Experimental results

## Al (200 K)
Experimental results
elastic constant C11: 110.4 GPa